Laboratory data

- InAs (298 K): spin-orbit splitting of the valence band (measured) 0.43 eV
- ZnSe (cubic): spin-orbit splitting of the valence band (measured) 0.43 eV